Laboratory data

formula, source, superconducting temperature [K]
"HgBa2Ca4Cu5O12 (Hg-1245, onset, as-prepared, overdoped, excess oxygen)", experimental, 100
"Fe0.96Nb0.04Se (P4/nmm, PbO structure)", experimental, 14
"NbN0.96 (Fm-3m, B1 (NaCl type))", experimental, 15
"Bi2Sr2CaCu2O8 (film, 2212, zero resistance, almost single-phase, c-axis textured, annealed)", experimental, 82
C8KHg, experimental, 1.9
"La1.7Dy0.1Sr0.2CuO4 (onset, nominal oxygen content)", experimental, 32
"YBa2Cu3O7 (film, mixed (103)/(110) film on SrTiO3(110), grown at 650 C)", experimental, 83
Pu0.9Np0.1CoGa5, experimental, 7.2